[experimental] Cu2S (298 K): heat capacity = 76 J/(mol K)
[experimental] Hf (hcp, 293 K): heat capacity = 26.1 J/(mol K)
[experimental] Co (mean over 0-100 C, 273 to 373 K): heat capacity = 25.3 J/(mol K)
[experimental] Mn (293 K): heat capacity = 26.5 J/(mol K)
[experimental] Fe (bcc, room temperature or 0-100 C mean): heat capacity = 25 J/(mol K)
[experimental] HfN: heat capacity = 40.4 J/(mol K)
[experimental] Ti (P63/mmc, alpha, hcp, commercially pure): heat capacity = 25 J/(mol K)
[experimental] Al (mean over range, rolled, 273 to 373 K): heat capacity = 24.4 J/(mol K)